- UNiAl (P-62m, ZrNiAl type, weak itinerant): magnetic order (experimental) antiferromagnetic
- TbTiO3 (powder, non-colinear, R moments in ab plane): magnetic order (experimental) ferrimagnetic